As measured, GaN (carbon-related hole trap in MOCVD-grown GaN, exact defect (isolated C on N site or C-O complex) disputed, for C) is found to have a defect level above the valence band of 0.86 eV.
InP (hole trap, Ti diffused in during rapid thermal annealing, for Ti) was studied experimentally, and its defect level above the valence band equals 0.89 eV.
GaAs (acceptor, As site, approximate, for Si) was studied experimentally, and its defect level above the valence band equals 0.035 eV.
As measured, GaAs (hole trap in semi-insulating bulk or VPE material, tentative assignment, for Cu) is found to have a defect level above the valence band of 0.14 eV.
As measured, GaN (film, acceptor, p-type MBE, fast neutron irradiated, proposed identity, for Ga vacancy) is found to have a defect level above the valence band of 0.85 eV.
Ge (acceptor, for Ag, 300 K) was studied experimentally, and its defect level above the valence band equals 0.58 eV.
Ge (diamond, acceptor, for B) was studied experimentally, and its defect level above the valence band equals 0.0104 eV.
As measured, Ge (substitutional, acceptor, upper of two levels, for Zn) is found to have a defect level above the valence band of 0.09 eV.
Si (acceptor, substitutional, for Zn, 298 K) was studied experimentally, and its defect level above the valence band equals 0.33 eV.
As measured, InP (Mn on In site, hole emission from Mn3+, MOVPE-grown p-type, for Mn) is found to have a defect level above the valence band of 0.25 eV.
As measured, GaAs (acceptor, substitutional, for Fe, 4.2 K) is found to have a defect level above the valence band of 0.49 eV.
As measured, AgGaS2 (I-42d, acceptor, Fe3+, for Fe, 20 to 300 K) is found to have a defect level above the valence band of 0.46 eV.
As measured, GaAs (hole level, Ga on As site, p-type material from Ga-rich melt, for gallium antisite) is found to have a defect level above the valence band of 0.077 eV.
Si (double donor, +/++, substitutional, for Pt) was studied experimentally, and its defect level above the valence band equals 0.09 eV.
Ge (for Hg) was studied experimentally, and its defect level above the valence band equals 0.083 eV.
GaAs (F-43m, zincblende, acceptor, Ga site, for Be) was studied experimentally, and its defect level above the valence band equals 0.028 eV.